Values from experiment

Measurements on Ti (polycrystal, beta, high-energy term of two-exponential fit, for Fe, 1173 to 1873 K) yield a diffusion prefactor D0 of 2.7 cm²/s.
Measurements on Zr (α, chemical diffusion, 0.115 at.% Pu, for Pu, 973 to 1073 K) yield a diffusion prefactor D0 of 0.1 cm²/s.
By experiment, one obtains for Zr (P63/mmc, α, dilute, for N, 1023 to 1273 K) a diffusion prefactor D0 of 0.15 cm²/s.
By experiment, one obtains for Ni3Al (γ', tracer diffusion, for Ni) a diffusion prefactor D0 of 3.31 cm²/s.
Measurements on ZnAl2O4 (spinel, for Zn) yield a diffusion prefactor D0 of 250 cm²/s.
Measurements on ZrC (for C, 2273 to 3133 K) yield a diffusion prefactor D0 of 0.95 cm²/s.
Measurements on Ti (polycrystal, β, first term (A1) of two-exponential fit, for Nb, 1273 to 1923 K) yield a diffusion prefactor D0 of 20 cm²/s.
By experiment, one obtains for Fe0.5Cr0.5 (for Fe, 1273 to 1473 K) a diffusion prefactor D0 of 26.6 cm²/s.
By experiment, one obtains for Nb2O5 (for O, 1143 to 1273 K) a diffusion prefactor D0 of 0.0107 cm²/s.
Measurements on Ni0.5001Ga0.4999 (polycrystal, for Ni, 1083 to 1384 K) yield a diffusion prefactor D0 of 0.001 cm²/s.
Measurements on Si (low dopant concentration, below 1e18 cm-3, for Bi) yield a diffusion prefactor D0 of 1.08 cm²/s.
By experiment, one obtains for CaO (for Ca, 1273 to 1673 K) a diffusion prefactor D0 of 8.8e-08 cm²/s.
By experiment, one obtains for Pd0.85Cu0.15 (for T) a diffusion prefactor D0 of 0.0033 cm²/s.
Measurements on Si (intrinsic, for Sb) yield a diffusion prefactor D0 of 7.74 cm²/s.
By experiment, one obtains for Pd (Fm-3m, fcc, self-diffusion, for Pd) a diffusion prefactor D0 of 0.205 cm²/s.
Measurements on Ag (dilute, below 1200 K, for Cd) yield a diffusion prefactor D0 of 0.44 cm²/s.